Laboratory data

composition	thermal conductivity (measured) [W/(m K)]
TiC0.97 (90 K)	34
Cr2AlC (211 MAX phase, lattice part, 298 K)	2.5